FeCl2 (ferromagnetic planes stacked antiferromagnetically, spins normal to planes) by measurement -> magnetic order antiferromagnetic
V2O3 (insulating low-temperature phase) by measurement -> magnetic order antiferromagnetic
Sr4Ru3O10 by measurement -> magnetic order ferromagnetic
Cr0.95Mo0.05 (polycrystal, incommensurate spin-density wave) by measurement -> magnetic order antiferromagnetic
Fe2O3 (R-3c, hematite, below the Morin temperature of 250 K) by measurement -> magnetic order antiferromagnetic
BiFeO3 (rhombohedral) by measurement -> magnetic order antiferromagnetic
DyGa2 (hexagonal, below 6.1 K) by measurement -> magnetic order antiferromagnetic
TbMnO3 (cycloidal Mn order, Tb also orders below about 8 K) by measurement -> magnetic order antiferromagnetic
Na2Fe5Si8O22(OH)2 (crocidolite, linear antiferromagnet) by measurement -> magnetic order antiferromagnetic
CrGeTe3 (R-3, bilayer) by measurement -> magnetic order ferromagnetic
FeF2 (rutile) by measurement -> magnetic order antiferromagnetic
Nd0.67Sr0.33CoO3 by measurement -> magnetic order ferromagnetic
YMnO3 (P63cm, hexagonal, weak spontaneous moment) by measurement -> magnetic order antiferromagnetic
PuP by measurement -> magnetic order ferromagnetic
GeCo2O4 (polycrystal, spinel) by measurement -> magnetic order antiferromagnetic
CeSi1.7 (I41/amd, α-ThSi2 type) by measurement -> magnetic order ferromagnetic